Laboratory data

Co (polycrystal, hcp) | measured | bulk modulus 190 GPa
CaF2 (cubic, 80 K) | measured | bulk modulus 92.7 GPa
CsCdF3 (Pm-3m, perovskite (cubic), adiabatic, 298 K) | measured | bulk modulus 63.31 GPa
Ba6Gd2Al4O15 (ceramic, about 95% dense ceramic, 298 K) | measured | bulk modulus 71.9 GPa